Laboratory data

As measured, Ag8GeS6 (argyrodite, synthetic, tin-free) is found to have a density of 6.25 g/cm³.
As measured, NiAsS (P213, gersdorffite, average for mineral) is found to have a density of 5.9 g/cm³.
As measured, FeOOH (lepidocrocite) is found to have a density of 4.09 g/cm³.
As measured, U2AlCo2 (P4/mbm, U3Si2 type) is found to have a density of 11.85 g/cm³.
Ti3O5 (β) was studied experimentally, and its density equals 4.29 g/cm³.
MgNH4Cl3(H2O)6 (298 K) was studied experimentally, and its density equals 1.456 g/cm³.
FeS2 (pyrite, specific gravity, natural mineral, 298 K) was studied experimentally, and its density equals 5.018 g/cm³.
As measured, ZrSiO4 (zircon, from specific gravity) is found to have a density of 4.7 g/cm³.
Na6(CO3)(SO4)2 (burkeite) was studied experimentally, and its density equals 2.57 g/cm³.
As measured, CaAl2Si2O8 (P63/mcm, dmisteinbergite, hexagonal) is found to have a density of 2.768 g/cm³.
As measured, OsO4 (C2, monoclinic) is found to have a density of 4.906 g/cm³.
ZnS (F-43m, sphalerite, natural, 1.66 wt% Fe, 0.10 wt% Cd) was studied experimentally, and its density equals 4.07 g/cm³.
Au (native gold, rounded specific gravity) was studied experimentally, and its density equals 19 g/cm³.
ZrSiO4 (zircon (high)) was studied experimentally, and its density equals 4.68 g/cm³.
As measured, Li3N (hexagonal) is found to have a density of 1.27 g/cm³.
As measured, WCl2 is found to have a density of 5.44 g/cm³.